Measured properties

Measurements on Ca3SiO5 (M3, alite, monoclinic superstructure cell) yield a monoclinic angle β of 94.14 °.
By experiment, one obtains for Al(OH)3 (gibbsite) a monoclinic angle β of 94.6 °.
By experiment, one obtains for Cs0.25MoO3 (blue monoclinic bronze) a monoclinic angle β of 119.44 °.
Measurements on LiNH2BH3(NH3BH3) yield a monoclinic angle β of 97.491 °.
By experiment, one obtains for V6O13 (monoclinic) a monoclinic angle β of 100.93 °.
By experiment, one obtains for Na0.06Ca0.75Mg0.79Fe0.27Mn0.01Ti0.04Al0.38Si1.73O6 (augite) a monoclinic angle β of 106.52 °.
Measurements on LiK2P3O9(H2O) yield a monoclinic angle β of 99.72 °.
By experiment, one obtains for CaAl2Si3O10(H2O)3 (scolecite, F1d1 setting) a monoclinic angle β of 90.65 °.
Measurements on Cu1.57Bi4.57S8 (pavonite homologue N=3) yield a monoclinic angle β of 115.6 °.
By experiment, one obtains for NaB3O3(OH)4 (ameghinite) a monoclinic angle β of 104.38 °.
By experiment, one obtains for Ca3UO6 (monoclinic) a monoclinic angle β of 90.568 °.
Measurements on MgSO4(H2O) (kieserite) yield a monoclinic angle β of 116.3 °.
By experiment, one obtains for CuO (tenorite, 299 K) a monoclinic angle β of 99.47 °.
By experiment, one obtains for Ag6Si2O7 (monoclinic) a monoclinic angle β of 110.5 °.
Measurements on Cd3(PO4)2 yield a monoclinic angle β of 114.48 °.
By experiment, one obtains for CsDy(SO4)2(H2O)4 a monoclinic angle β of 93.7 °.
Measurements on Ba5Ga2SiO4S6 (monoclinic) yield a monoclinic angle β of 115.85 °.
By experiment, one obtains for Mg3(PO4)2 (sarcopside) a monoclinic angle β of 90.9 °.
Measurements on Mg5Si2O10H2 (chondrodite) yield a monoclinic angle β of 108.71 °.
By experiment, one obtains for Y0.95Tb0.05Ta0.7Nb0.3O4 (powder, M monoclinic (fergusonite)) a monoclinic angle β of 138.98 °.
By experiment, one obtains for KV3O8 a monoclinic angle β of 96.934 °.
Measurements on Yb2GeS4 (monoclinic) yield a monoclinic angle β of 107.9 °.
By experiment, one obtains for RbCuCl3 (powder, γ, 4.2 K) a monoclinic angle β of 91.93 °.
Measurements on Ag2S (acanthite) yield a monoclinic angle β of 124 °.